Reported measurements

Measurements on RbMnF3 yield a Néel temperature of 83.1 K.
Measurements on LaMnO3 (A-type order, approximate) yield a Néel temperature of 140 K.
Measurements on CePt2In7 (I4/mmm) yield a Néel temperature of 5.4 K.
By experiment, one obtains for HoVO3 (distorted perovskite, ordering of Ho sublattice) a Néel temperature of 8.8 K.